Laboratory data

According to lab measurements, Sr0.9Sm0.1CuO2 (P4/mmm, infinite layer, optimum doping) has a superconducting temperature of 42 K.